| Material | Band gap (eV) |
|---|---|
| TlFeSe₂ | 0.68 |
| thallic oxide (Tl₂O₃) | 1.4 |
| Tl₂Au₄S₃ | 1.63 |
| dithallium tritelluride | 0.7 |